Reported measurements

By experiment, one obtains for ErMn2Ge2 (for Er) an ordered moment of 7.7 μB.

Measurements on U0.95Th0.05Pt3 (below the Neel temperature, for U) yield an ordered moment of 0.65 μB.

Measurements on Ho2Fe14BH3.1 (4f site, R12, for Ho, 20 K) yield an ordered moment of 9.3 μB.

By experiment, one obtains for TbFeO3 (Pnma, for Fe, 1.5 K) an ordered moment of 4.8 μB.

By experiment, one obtains for UPdIn (P-62m, ZrNiAl type, for U, along c) an ordered moment of 1.5 μB.

By experiment, one obtains for CeCoGe3 (I4mm, tetragonal, q1 = (0,0,1/2) component, for Ce) an ordered moment of 0.5 μB.

By experiment, one obtains for ErCo2Ge2 (for Er) an ordered moment of 7.32 μB.

By experiment, one obtains for TbNi4B (for Tb, 1.6 K) an ordered moment of 5.7 μB.

Measurements on TbAgSn (P63/mmc, CaIn2 type, for Tb) yield an ordered moment of 8.5 μB.

Measurements on KMnF4 (low temperature, for Mn) yield an ordered moment of 3.06 μB.

By experiment, one obtains for Nd (P63/mmc, α-dcph, for Nd) an ordered moment of 1.84 μB.

By experiment, one obtains for TbP (rock salt, for Tb) an ordered moment of 6.2 μB.

Measurements on Pr2Fe14B (4e site, for Fe, 77 K) yield an ordered moment of 1.7 μB.

By experiment, one obtains for Nd3Co13B2 (4h site, for Co, 295 K) an ordered moment of 1.35 μB.

By experiment, one obtains for U3Bi4 (I-43d, Th3P4 type, U5-6 sites, net moment along [001], for U) an ordered moment of 2.31 μB.

By experiment, one obtains for Rb2FeCl5(H2O) (for Fe) an ordered moment of 4.06 μB.

By experiment, one obtains for Nd2Fe12Si2B (P42/mnm, 16k2 site, for Fe, 2 K) an ordered moment of 2.3 μB.

Measurements on Mn2Sb0.7As0.3 (site I, for Mn) yield an ordered moment of 2.3 μB.

Measurements on Ho2O2S (P-3m1, for Ho, 1.5 K) yield an ordered moment of 7.9 μB.

By experiment, one obtains for TbCo2Ge2 (for Tb) an ordered moment of 8.3 μB.

By experiment, one obtains for AgCrSe2 (for Cr) an ordered moment of 2.7 μB.

By experiment, one obtains for TbRu2Ge2 (square-modulated structure, for Tb, along c, 4.2 K) an ordered moment of 9.06 μB.

By experiment, one obtains for YBa2Cu3O6 (low temperature, unchanged up to O6.20, for Cu) an ordered moment of 0.64 μB.

Measurements on ErFe2Ni (powder, Er 6c site, 22 deg from c, for Er, 77 K) yield an ordered moment of 6.64 μB.

Measurements on TbVO3 (orthorhombic perovskite, for V) yield an ordered moment of 1.3 μB.

By experiment, one obtains for DyMn2Ge2 (for Mn) an ordered moment of 1.95 μB.

Measurements on Co2SiO4 (Pnma, Co1 (4a) site, for Co, 4.2 K) yield an ordered moment of 3.9 μB.

By experiment, one obtains for AmFe2 (for Am) an ordered moment of 0.6 μB.

Measurements on Er6Mn23 (Fm-3m, powder, Th6Mn23 type, 32f1 site, for Mn, 4.2 K) yield an ordered moment of 1.6 μB.

By experiment, one obtains for MoF3 (distorted ReO3 type, for Mo) an ordered moment of 3 μB.

Measurements on Y2Co14B (site 4c, for Co) yield an ordered moment of 1.5 μB.

By experiment, one obtains for Ni0.9Mn0.1 (in 20 kOe field, for Mn, 298 K) an ordered moment of 2.17 μB.